{"formula": "Ta2PdSe5", "source": "measured", "superconducting temperature [K]": 2.5}
{"formula": "Ta0.50V0.50 (Im-3m, A2)", "source": "measured", "superconducting temperature [K]": 2.35}